Laboratory data

formula	density (experimental) [g/cm³]
CaUO2(CO3)2(H2O)3 (metazellerite)	3.66
KTaO3 (Pm-3m, perovskite)	6.97
ZnCO3 (R-3c, smithsonite, relative density of mineral)	4.4
PaH3 (Pm-3n, α)	10.87